Values from experiment

Measurements on GaSe (Wannier-Mott exciton) yield an exciton binding energy of 21.8 meV.
By experiment, one obtains for Cu2O (n = 1 state of yellow series; Rydberg for n > 1 is 97 meV) an exciton binding energy of 150 meV.
Measurements on AlAs (F-43m, zincblende) yield an exciton binding energy of 18 meV.
Measurements on Ge yield an exciton binding energy of 4.2 meV.
By experiment, one obtains for CdTe an exciton binding energy of 9 meV.
By experiment, one obtains for ZnO (P63mc, wurtzite, approximate) an exciton binding energy of 60 meV.
By experiment, one obtains for GaN (300 K) an exciton binding energy of 28 meV.
Measurements on GaAs (1.2 K) yield an exciton binding energy of 4.2 meV.